Laboratory data

compound & method & density [g/cm³] \\
\hline
NaReO4 & experiment & 5.2 \\